Experimental results

## Ba2NaNb5O15 (orthorhombic, 296 K)
Lab-measured results
piezoelectric coefficient e24: 3.4 C/m²

## Ba2NaNb5O15 (orthorhombic 2mm)
Lab-measured results
piezoelectric coefficient e24: 3.4 C/m²